Experimental results

compound	unit cell (lab-measured)
Fe2O3 (R-3c, powder, hematite, natural sample)	a = 5.039 Å
MgO (Fm-3m, rock salt, 1570 K)	a = 4.291 Å